Na (Im-3m, bcc, marked uncertain) | measured | heat of fusion 2.6 kJ/mol
CsSCN | measured | heat of fusion 6 kJ/mol
Al (Fm-3m, fcc) | measured | heat of fusion 10.67 kJ/mol
Ge (Fd-3m, diamond) | measured | heat of fusion 34 kJ/mol
CaCl2 | measured | heat of fusion 28 kJ/mol
Pb2SiO4 (β) | measured | heat of fusion 53.6 kJ/mol
TiBr4 | measured | heat of fusion 12.9 kJ/mol
PbO (massicot) | measured | heat of fusion 25.6 kJ/mol